Measured properties

composition & method & elastic constant C11 [GPa] \\
\hline
Ti0.751Nb0.219Zr0.02Ta0.007O0.003 (Im-3m, β (bcc)) & experiment & 139.1 \\
RbCl (cubic, 298 K) & experiment & 36.1 \\
KBr (773 K) & experiment & 22.86 \\
CsI (adiabatic, 298 K) & experiment & 24.6 \\
Ti0.596Nb0.404 (β (bcc), annealed 65 h at 1700 C) & experiment & 156.5 \\
Co (P63/mmc, hcp, extrapolated to room pressure from high-pressure data) & experiment & 290 \\
Au (Fm-3m, fcc, 298 K) & experiment & 186 \\
BaO (Fm-3m, rocksalt) & experiment & 121 \\
Au (Fm-3m, fcc) & experiment & 191 \\
Cu0.959Zn0.041 (300 K) & experiment & 163.2 \\
Sc (P63/mmc, α, close-packed hexagonal, 300 K) & experiment & 98.1 \\
CaCO3 (aragonite) & experiment & 160 \\